Experimental results

compound	refractive index (measured)
Bi4(SiO4)3 (at 589 nm, eulytite)	2.1
Rb2Cd(SO4)2(H2O)6 (at 671 nm, least principal value)	1.5
ZrSiO4 (at 589 nm, zircon, natural gem, golden-brown, Burma, greatest principal value)	2
ZnCl2 (at 589 nm, middle principal value)	1.7
Li3As (at 589 nm)	2.3
Ce2S3 (powder, at 589 nm, pigment)	2.7
Sb (at 630 nm, bulk metal)	3.2
Fe2Al8.67O6(OH)2(SiO4)4 (C2/m, at 589 nm, staurolite, least principal value)	1.7